{"formula": "Sb2Te3 (R-3m, film, 8.5e+19 carriers per cm³, p-type, nanocrystalline film, 298 K)", "source": "lab-measured", "Seebeck coefficient [μV/K]": 121}
{"formula": "K (Im-3m, bcc, 293.15 K)", "source": "lab-measured", "Seebeck coefficient [μV/K]": -12}
{"formula": "Hf (orientation average, 273 K)", "source": "lab-measured", "Seebeck coefficient [μV/K]": 5.3}
{"formula": "Tl2Ba2Ca0.8Y0.2Cu1.92Co0.08O8 (ceramic, Tl-2212, nominal cations, 300 K)", "source": "lab-measured", "Seebeck coefficient [μV/K]": 26}